Measured properties

BeO (ceramic) was studied experimentally, and its Young's modulus equals 359 GPa.
As measured, Fe2B (tetragonal) is found to have a Young's modulus of 284.39 GPa.
Ta (bcc) was studied experimentally, and its Young's modulus equals 186.2 GPa.
As measured, AlN (ceramic, hot-pressed) is found to have a Young's modulus of 315 GPa.
As measured, SiO2 (amorphous, fused silica) is found to have a Young's modulus of 74.5 GPa.
SiO2 (amorphous, continuous fibre, along its axis) was studied experimentally, and its Young's modulus equals 72.4 GPa.
H2O (ice, along c, 270 K) was studied experimentally, and its Young's modulus equals 11.628 GPa.
CsF (Fm-3m, polycrystal, NaCl structure, Voigt-Reuss-Hill average of single-crystal constants, 298 K) was studied experimentally, and its Young's modulus equals 25.41 GPa.
As measured, Si3N4 (ceramic, hot-pressed) is found to have a Young's modulus of 310 GPa.
Bi2Te3 (R-3m, film, rhombohedral, c-axis textured, deposited at 225 °C, 24 nm crystallites) was studied experimentally, and its Young's modulus equals 125.2 GPa.
As measured, Se (amorphous) is found to have a Young's modulus of 9.86 GPa.
As measured, Pt (fcc) is found to have a Young's modulus of 172 GPa.
Fe80B20 (amorphous, magnetically saturated, 298 K) was studied experimentally, and its Young's modulus equals 166 GPa.
As measured, HfC is found to have a Young's modulus of 552 GPa.
As measured, Cu (approximate) is found to have a Young's modulus of 124.54 GPa.
As measured, B4C (ceramic, dense single-phase, 298 K) is found to have a Young's modulus of 457 GPa.